{"formula": "U(Pt0.993Pd0.007)3 (long-range static order)", "source": "measured", "Néel temperature [K]": 0.45}
{"formula": "ErVO3 (distorted perovskite, V sublattice)", "source": "measured", "Néel temperature [K]": 108}
{"formula": "K2FeF5", "source": "measured", "Néel temperature [K]": 6.95}
{"formula": "Mn3NiN", "source": "measured", "Néel temperature [K]": 266}